Laboratory data

Experiments find that Gd2Fe17 (approximate) has a Curie temperature of 479 K.
Experiments find that Pd0.95Mn0.05 has a Curie temperature of 2 K.
Experiments find that Y3Fe4.6In0.4O12 has a Curie temperature of 444 K.
Experiments find that Pt0.848Co0.152 has a Curie temperature of 315 K.
Experiment gives TbCr(CN)6(H2O)4 (orthorhombic) a Curie temperature of 11.7 K.
Experiment gives Dy (ferromagnet to helical antiferromagnet) a Curie temperature of 87 K.
Experiment gives La0.85Pb0.15MnO3 (polycrystal) a Curie temperature of 322.1 K.
Experiments find that NiFe2O4 (spinel) has a Curie temperature of 870 K.
Experiment gives Eu2TiO4 (K2NiF4 type) a Curie temperature of 9 K.
Experiments find that Fe0.5Co0.5Si (P213, B20, helimagnetic ground state) has a Curie temperature of 35 K.
Experiment gives ZrZn2 (Fd-3m, MgCu2 type) a Curie temperature of 22 K.
Experiment gives SmFe4P12 (polycrystal, filled skutterudite) a Curie temperature of 1.6 K.
Experiment gives BaNi0.5Zn0.5Fe17O27 (P63/mmc, W-type) a Curie temperature of 723 K.
Experiment gives Ni2FeGa (Heusler, cubic parent phase) a Curie temperature of 430 K.
Experiments find that Co3Pt (chemically ordered) has a Curie temperature of 1200 K.
Experiment gives La0.65Ca0.35MnO3 (perovskite) a Curie temperature of 245 K.